Values from experiment

Experiments find that PbSe (Fm-3m, rock salt, L valley, transverse, 4.2 K) has a hole mass of 0.034 m_e.

Experiment gives SnSe (orthorhombic, type of average not stated; anisotropy 1:1:4, 4 K) a hole mass of 0.5 m_e.

Experiments find that InAs (cubic (Td), light holes) has a hole mass of 0.027 m_e.

Experiments find that In0.98Mn0.02As (film, cyclotron mass at 37.5 T in quantum limit, not band-edge mass, 121 K) has a hole mass of 0.037 m_e.

Experiment gives CdS (in the basal plane) a hole mass of 0.68 m_e.

Experiments find that InSb (F-43m, zinc blende, split-off, approximate) has a hole mass of 0.11 m_e.

Experiments find that InSb (average over directions, light holes) has a hole mass of 0.015 m_e.

Experiments find that ZnTe (F-43m, zincblende, 300 K) has a hole mass of 0.6 m_e.

Experiments find that ZnTe (300 K) has a hole mass of 0.6 m_e.

Experiment gives InAs0.52Sb0.48 (polycrystal, 3.6e+16 carriers per cm³, n-type sample, heavy holes, 300 K) a hole mass of 0.5 m_e.

Experiments find that GaAs (density-of-states, heavy and light bands, split-off band excluded) has a hole mass of 0.53 m_e.

Experiments find that CdSe (hexagonal (C6v), A band, in the basal plane) has a hole mass of 0.45 m_e.

Experiments find that Si (Fd-3m, diamond, light holes, 300 K) has a hole mass of 0.15 m_e.

Experiment gives Si (Fd-3m, diamond, heavy holes) a hole mass of 0.52 m_e.

Experiment gives ZnSnSb2 (valence band A) a hole mass of 0.031 m_e.

Experiment gives B (R-3m, β-rhombohedral) a hole mass of 1.8 m_e.

Experiments find that Si (Fd-3m, diamond, conductivity, 300 K) has a hole mass of 0.37 m_e.

Experiments find that CdSnAs2 (I-42d, chalcopyrite, heavy holes, 300 K) has a hole mass of 1 m_e.

Experiment gives GaN (P63mc, wurtzite, heavy holes) a hole mass of 2.2 m_e.

Experiment gives GaAs (F-43m, zincblende, parallel to [111], heavy holes, 10 K) a hole mass of 0.75 m_e.

Experiment gives PbSe (Fm-3m, rock-salt, transverse) a hole mass of 0.036 m_e.

Experiments find that C (Fd-3m, diamond, approximate, two-band analysis neglecting split-off band, light holes) has a hole mass of 0.3 m_e.

Experiment gives In2Te3 (α) a hole mass of 1.23 m_e.

Experiments find that CrSi2 (density-of-states) has a hole mass of 3.2 m_e.